Reported measurements

compound	density (experimental) [g/cm³]
N2H6Cl2 (solid, 293 K)	1.4226
Cr2GeC (P63/mmc, H-phase)	6.86
Po	9.196
K2Mg2(SO4)3 (P213, langbeinite, specific gravity)	2.83
Ir (fcc, 293 K)	22.65
CaNd2(UO2)(CO3)4(OH)2(H2O)6 (shabaite-(Nd), calculated from X-ray cell)	3.23
Pu (γ, orthorhombic, phase stable 475-590 K)	17.19
Fe2Al4Si2O10(OH)4 (C2/c, chloritoid)	3.606
Tl2Mn(SeO4)2(H2O)6 (293 K)	3.833
Al2Th3 (P4/mbm, powder, tetragonal, experimental density)	8.98
SmI3 (metastable phase, recovered after compression)	5.97
Ni2MnGa (Fm-3m, powder, L21, X-ray density from cell 5.825 A)	8.13
TiAl (stoichiometric binary)	3.8
(NH4)4P2O7 (C2/c)	1.61
LaS2 (293 K)	4.83
Ca5(PO4)3(OH) (apatite, calculated from unit cell)	3.15
ZrSiS (tetragonal, calculated from X-ray cell)	4.96
SiC (ceramic, hot-pressed armor grade SiC-N, mixed 6H, 15R, 3C polytypes)	3.22
K2FeCl4(H2O)2 (douglasite)	2.16
Sm (298 K)	7.54
CaCO3 (calcite, printed as specific gravity)	2.7
VI3 (293 K)	5.14
Ho (hcp)	8.8
CaS2O3(H2O)6	1.872